| Compound | E_g (eV) |
|---|---|
| AuSn₂ | 0 |
| AuAl | 0 |
| Au₂Bi | 0 |
| PdAuScAl | 0 |